According to lab measurements, CsI has a pressure derivative of the bulk modulus of 5.6.

In the laboratory, Mg2Si2O6 (Pbca, orthoenstatite, from data below 4 GPa) shows a pressure derivative of the bulk modulus of 15.

According to lab measurements, KF has a pressure derivative of the bulk modulus of 5.2.

According to lab measurements, K (298 K) has a pressure derivative of the bulk modulus of 3.65.

According to lab measurements, AgCl (adiabatic modulus) has a pressure derivative of the bulk modulus of 6.57.

In the laboratory, Fe (isothermal) shows a pressure derivative of the bulk modulus of 6.1.

According to lab measurements, V2O3 (R-3c, karelianite, corundum type, 300 K) has a pressure derivative of the bulk modulus of 3.1.

According to lab measurements, La (isothermal, 298 K) has a pressure derivative of the bulk modulus of 2.863.

In the laboratory, MoSe2 shows a pressure derivative of the bulk modulus of 11.6.

In the laboratory, FeO (cubic wustite, adiabatic, nonstoichiometric Fe_xO, 298 K) shows a pressure derivative of the bulk modulus of 4.9.

In the laboratory, Dy (isothermal, 298 K) shows a pressure derivative of the bulk modulus of 5.113.

In the laboratory, KCl (Fm-3m, rock salt, isothermal bulk modulus, 298 K) shows a pressure derivative of the bulk modulus of 5.42.

In the laboratory, Mg2SiO4 (wadsleyite (β), adiabatic, anhydrous, 298 K) shows a pressure derivative of the bulk modulus of 4.3.

In the laboratory, HgI2 (tetragonal) shows a pressure derivative of the bulk modulus of 8.6.

According to lab measurements, KF (6-coordinated) has a pressure derivative of the bulk modulus of 5.4.

According to lab measurements, SiO2 (α-quartz, isothermal, 298 K) has a pressure derivative of the bulk modulus of 6.4.

In the laboratory, SrF2 shows a pressure derivative of the bulk modulus of 4.7.

According to lab measurements, Sn has a pressure derivative of the bulk modulus of 2.3.

According to lab measurements, Fe3C (Pnma, cementite, orthorhombic, ferromagnetic, from 0-31 GPa thermal compression fit, 300 K) has a pressure derivative of the bulk modulus of 4.5.

In the laboratory, LiCl shows a pressure derivative of the bulk modulus of 5.34.

In the laboratory, MgO (Fm-3m, periclase, adiabatic bulk modulus, isothermal pressure derivative) shows a pressure derivative of the bulk modulus of 4.58.

In the laboratory, Rb (298 K) shows a pressure derivative of the bulk modulus of 3.23.

According to lab measurements, AgNO3 has a pressure derivative of the bulk modulus of 6.2.

In the laboratory, Ca(OH)2 (powder, portlandite) shows a pressure derivative of the bulk modulus of 5.2.